{"formula": "In1.82Sn0.18O3 (film, at 632.8 nm, rf-sputtered, about 100 nm thick, 298 K)", "source": "measured", "refractive index": 1.97}
{"formula": "Al2(SO4)3(H2O)17 (at 589 nm, alunogen, greatest principal value)", "source": "measured", "refractive index": 1.483}
{"formula": "CuGaS2 (I-42d, at 2000 nm, along c)", "source": "measured", "refractive index": 2.4991}
{"formula": "KAlSi3O8 (at 589 nm, microcline (triclinic, ordered), middle principal value)", "source": "measured", "refractive index": 1.518}
{"formula": "GaP (at 225.4 nm)", "source": "measured", "refractive index": 1.543}
{"formula": "Bi (at 589.3 nm, bulk metal)", "source": "measured", "refractive index": 1.78}
{"formula": "KTa0.61Nb0.39O3 (at 632.8 nm, cubic paraelectric)", "source": "measured", "refractive index": 2.224}
{"formula": "SiO2 (at 589 nm, quartz, rose quartz, in the basal plane)", "source": "measured", "refractive index": 1.544}
{"formula": "PbAl2(CO3)2(OH)4(H2O)2 (at 589 nm, dundasite, greatest principal value)", "source": "measured", "refractive index": 1.742}
{"formula": "MgAl2O4 (Fd-3m, at 589 nm, spinel, natural gem, average)", "source": "measured", "refractive index": 1.72}
{"formula": "ZnSe (polycrystal, at 1400 nm)", "source": "measured", "refractive index": 2.4609}
{"formula": "SiO2 (amorphous, film, at 633 nm, ion-assisted sputtering, 1200 V, 60 mA assist)", "source": "measured", "refractive index": 1.463}
{"formula": "Hg2Cl2 (at 590 nm, calomel, in the basal plane)", "source": "measured", "refractive index": 1.973}
{"formula": "Ca(UO2)2(PO4)2(H2O)8 (at 589 nm, greatest principal value)", "source": "measured", "refractive index": 1.578}
{"formula": "SnO2 (P42/mnm, at 589 nm, cassiterite, average over natural samples, in the basal plane)", "source": "measured", "refractive index": 2}
{"formula": "NaAl(AsO4)F (at 589 nm, durangite, greatest principal value)", "source": "measured", "refractive index": 1.712}